SrPt₂As₂ is a metal, with no band gap.

For Pt₂Y, the band gap is zero.